Q: What unit cell has been measured for Gd3(BO3)2F3 (293 K)?
A: a = 12.52 Å, b = 6.232 Å, c = 8.369 Å.

Task: give the experimental result for K2TiSi6O15 (davanite).
Answer: unit cell a = 7.14 Å, b = 7.53 Å, c = 6.93 Å